Laboratory data

[measured] ErRh1.1Sn3.6 (upper transition of re-entrant superconductor): superconducting temperature = 1.22 K
[measured] Nb0.9Rh1.1 (orthorhombic): superconducting temperature = 3.07 K